Experimental results

Experiment gives Pt (at 589 nm, electrolytic) an extinction coefficient of 3.54.
Experiments find that Ge (at 563.5 nm) has an extinction coefficient of 2.049.
Experiments find that Cu (film, at 1938 nm) has an extinction coefficient of 13.43.
Experiment gives Sn (film, at 1500 nm, 78 K) an extinction coefficient of 7.98.
Experiments find that Au (at 546.1 nm, clean surface) has an extinction coefficient of 2.37.
Experiment gives Pt (at 200 nm, 298 K) an extinction coefficient of 1.4.
Experiment gives Si (amorphous, at 826.6 nm, sensitive to preparation and hydrogen content) an extinction coefficient of 0.08.
Experiment gives CdS (at 225.4 nm, uniaxial (hexagonal) crystal, along c) an extinction coefficient of 1.84.
Experiment gives Mo (at 405 nm, bulk sample) an extinction coefficient of 3.
Experiment gives Si (amorphous, at 619.9 nm, sensitive to preparation and hydrogen content) an extinction coefficient of 0.46.
Experiment gives Rh (at 488 nm) an extinction coefficient of 4.6.
Experiments find that Ag (at 200 nm, 298 K) has an extinction coefficient of 1.247.
Experiment gives Pd (film, at 550 nm, indicative, varies with preparation) an extinction coefficient of 3.845.
Experiments find that Si (film, at 10000 nm, polycrystalline, P-implanted 6.0e14 cm-2, annealed, 298 K) has an extinction coefficient of 0.0109.
Experiment gives Mo (at 13.5 nm, from tabulated atomic scattering factors) an extinction coefficient of 0.00643.
Experiment gives W (at 670.2 nm, 298 K) an extinction coefficient of 2.95.
Experiments find that Si (amorphous, at 620 nm, hydrogenated a-Si:H) has an extinction coefficient of 0.217.
Experiment gives Sb (at 600 nm, in the basal plane) an extinction coefficient of 3.795.
Experiments find that SiC (at 10200 nm, hexagonal, in the basal plane) has an extinction coefficient of 0.067.
Experiments find that PbTe (at 124 nm) has an extinction coefficient of 0.6.
Experiments find that LiF (at 25000 nm) has an extinction coefficient of 2.71.
Experiment gives Fe (at 1000 nm) an extinction coefficient of 4.1.
Experiments find that SiO2 (amorphous, at 5000 nm) has an extinction coefficient of 0.00398.
Experiment gives Sn (at 668 nm, bulk metal) an extinction coefficient of 5.007.
Experiment gives InP (at 399 nm, 300 K) an extinction coefficient of 1.439.
Experiments find that SiO2 (amorphous, at 7936.5 nm, vitreous silica) has an extinction coefficient of 0.29.
Experiments find that TiN (at 632.8 nm) has an extinction coefficient of 1.76.
Experiment gives Ge40S60 (amorphous, film, at 632.8 nm, before light exposure) an extinction coefficient of 0.001.
Experiments find that InAs (at 826.6 nm) has an extinction coefficient of 0.432.
Experiments find that Au (film, at 1.945 nm) has an extinction coefficient of 0.00268.
Experiment gives GaSb (at 413.3 nm, 300 K) an extinction coefficient of 2.109.
Experiment gives Cd (at 633 nm, in the basal plane) an extinction coefficient of 4.1.